## Cu2O (for O)
Experimental results
activation energy of diffusion: 164 kJ/mol